GaAs (apparent (effective) diffusion coefficient, non-ideal diffusion, for Li) | measured | activation energy of diffusion 1 eV
CdS (for Cu, 723 to 1023 K) | measured | activation energy of diffusion 0.76 eV
KBr (for Cu, 543 to 673 K) | measured | activation energy of diffusion 0.88 eV
LiNaSO4 (bcc, for Mg) | measured | activation energy of diffusion 0.72 eV
Si (intrinsic, isoconcentration diffusion, for As) | measured | activation energy of diffusion 4.2 eV
Pr (hcp, for Co) | measured | activation energy of diffusion 0.79 eV
NaCl (intrinsic range, for Na) | measured | activation energy of diffusion 1.8 eV
Al2O3 (R-3c, α (corundum), proposed to be extrinsic, for O) | measured | activation energy of diffusion 8.15 eV
Fe (Im-3m, bcc, for N) | measured | activation energy of diffusion 0.76755 eV
Cu (fcc, for Cu) | measured | activation energy of diffusion 2 eV
V (bcc, V-48 tracer, fit to data above 1600 C, for V) | measured | activation energy of diffusion 3.9678 eV
NaCl (Fm-3m, NaCl type, for Cl, 773 to 1023 K) | measured | activation energy of diffusion 2.14 eV